Measured properties

Measurements on CaAl12O19 (at 589 nm, about 3 wt% Ti, Fe, Si, Mg oxide impurities, along c) yield a refractive index of 1.758.
By experiment, one obtains for C (Fd-3m, diamond, visible range, relative to air) a refractive index of 2.42.
By experiment, one obtains for SnO2 (at 535 nm, cassiterite, synthetic crystal, along c) a refractive index of 2.1053.
Measurements on Gd2SiO5 (1.0% Ce-doped) yield a refractive index of 1.85.
Measurements on Ca(UO2)4(AsO4)2(OH)4(H2O)6 (at 589 nm, arsenuranylite, least principal value) yield a refractive index of 1.737.
By experiment, one obtains for ZnS (polycrystal, at 1000 nm) a refractive index of 2.29.
By experiment, one obtains for Cr3Si (film, at 1549.8 nm, polycrystalline film) a refractive index of 2.273.
By experiment, one obtains for GaAs (at 12005 nm, 300 K) a refractive index of 3.27.
Measurements on GaAs (approximate, for 1300-1600 nm) yield a refractive index of 3.4.
By experiment, one obtains for Na2S2O3(H2O)5 (at 589 nm, 293 K) a refractive index of 1.4886.
Measurements on CaTiO3 (at 589 nm, orthorhombic perovskite, least principal value) yield a refractive index of 2.34.
By experiment, one obtains for NaCaB5O9(H2O)8 (at 589 nm, ulexite, middle principal value) a refractive index of 1.501.
Measurements on MnTiO3 (at 589 nm, pyrophanite, anisotropic crystal) yield a refractive index of 2.48.
Measurements on ZnF2 (P42/mnm, at 589 nm, rutile, in the basal plane) yield a refractive index of 1.502.
By experiment, one obtains for PbCrO4 (crocoite, green light, greatest principal value) a refractive index of 2.933.
Measurements on Co(NO3)2(H2O)6 (at 589 nm, middle principal value) yield a refractive index of 1.44.